Reported measurements

| composition | unit cell, measured |
|---|---|
| SiO2 (P3221, α-quartz) | a = 4.916 Å, c = 5.405 Å |
| MnNiSi (orthorhombic ordered Co2P type, 298 K) | a = 5.897 Å, b = 3.612 Å, c = 6.916 Å |
| Ga2Se3 (F-43m, δ, sphalerite type) | a = 5.463 Å |
| AlBeSiO4(OH) (euclase, 298 K) | a = 4.763 Å, b = 14.29 Å, c = 4.618 Å |
| Sr(Mn0.5U0.5)O3 (Fm-3m, (NH4)3FeF6 type) | a = 8.28 Å |
| Cd(PO3)2 (high-temperature form) | a = 7.428 Å, b = 7.36 Å, c = 8.577 Å |
| Ir (293 K) | a = 3.839 Å |
| AgPbBiSe0.75Te2.25 (cubic) | a = 6.191 Å |
| Rb3V2Cl9 (P63/mmc) | a = 7 Å, c = 17.64 Å |
| Bi5Nb3O15 (setting with long axis c) | a = 5.464 Å, c = 21.01 Å |
| Gd (Im-3m, β, bcc, phase stable above 1235 C) | a = 4.06 Å |
| Ni0.2Mg0.8Fe2O4 (Fd-3m, ceramic, spinel, slowly cooled (annealed)) | a = 8.35 Å |
| PuOF (cubic fluorite-like) | a = 5.71 Å |
| Fe8N (α'', 293 K) | a = 5.72 Å, c = 6.29 Å |
| Pb5(AsO4)3Cl (clinomimetite, monoclinic, c-unique setting) | a = 10.189 Å, b = 20.372 Å, c = 7.46 Å |
| PtGe (B31) | a = 6.08 Å, b = 5.72 Å, c = 3.69 Å |
| LiPZn (F-43m, MgAgAs type) | a = 5.78 Å |
| Ca6La4(SiO4)4(PO4)2F2 (P63/m, apatite) | a = 9.591 Å, c = 7.072 Å |
| KAlSi3O8 (microcline) | a = 8.578 Å, b = 12.96 Å, c = 7.211 Å |
| CdSn9 (hexagonal) | a = 3.21 Å, c = 2.99 Å |
| Mg24Tb5 | a = 11.283 Å |
| Mn(NH3)6I2 (J1_1 type) | a = 11.06 Å |
| KNO3 (aragonite type, axes in printed order, longest first, not the Pnma setting) | b = 6.426 Å, c = 5.418 Å |
| NdN (Fm-3m, NaCl type) | a = 5.15 Å |